| formula | standard entropy [J/(mol K)], experimental |
|---|---|
| Li3AlF6 (rhomb, 298 K) | 188 |
| Ti (hcp, 298 K) | 31 |
| Na2MoO4 | 159 |
| GaAs (cubic) | 64 |
| Rb2CO3 (monoclinic, 298 K) | 181 |
| Al2O3 (298.15 K) | 51 |
| Zn3As2 (tetragonal, 298 K) | 165 |